Reported measurements

Tl3AsS3 (R3m, ellisite, calculated from X-ray cell) | experimental | density 7.2 g/cm³
CdAl2Se4 (I-4, defect chalcopyrite, 298 K) | experimental | density 4.5 g/cm³
KAlSi3O8 (adularia, natural, 92.8 mol% Or, 6.6% Ab) | experimental | density 2.6 g/cm³
TbB12 (Fm-3m, UB12 type) | experimental | density 4.5 g/cm³
Ca3Al2(SiO4)3 (Ia-3d, grossular garnet, 300 K) | experimental | density 3.6 g/cm³
SiC (ceramic, hot pressed, zero porosity, 298 K) | experimental | density 3.2 g/cm³
C (graphite, specific gravity) | experimental | density 2.2 g/cm³
H2O (ice IV, 98 K) | experimental | density 1.3 g/cm³
Sc (293 K) | experimental | density 3 g/cm³
SiO2 (quartz, mineral, from specific gravity) | experimental | density 2.7 g/cm³
Fe (commercial purity, from specific gravity) | experimental | density 7.9 g/cm³
Sn2Bi2Se5 (orthorhombic, calculated from X-ray cell) | experimental | density 6.7 g/cm³